Researchers measured SiC (P63mc, (0001) face, 6H) and found that its work function is 4.5 eV.
When W (Richardson work function from emission slope) is measured, the work function is 4.52 eV.
Researchers measured CeB6 (apparent (Richardson) work function) and found that its work function is 2.93 eV.
Researchers measured Sn (average of many determinations) and found that its work function is 4.38 eV.